[measured] ErCrO3 (orthorhombic): unit cell = a = 5.223 Å, b = 5.516 Å, c = 7.519 Å
[measured] Ti3S4 (TiP type, approximate composition): unit cell = a = 3.431 Å, c = 11.44 Å
[measured] Pb4Lu6Si6O24(OH)2 (apatite, hydrothermally synthesized): unit cell = a = 9.64 Å, c = 6.75 Å
[measured] Sn0.61NbSe2 (hexagonal): unit cell = a = 3.48 Å, c = 18.6 Å
[measured] CdEu (Pm-3m, CsCl type): unit cell = a = 3.96 Å
[measured] YbCrB4 (298 K): unit cell = a = 5.861 Å, b = 11.359 Å, c = 3.423 Å
[measured] CoSi2 (Fm-3m, CaF2 type): unit cell = a = 5.363 Å
[measured] CuAlGeSe4 (tetragonal, cell with c = 538.9 pm): unit cell = a = 5.566 Å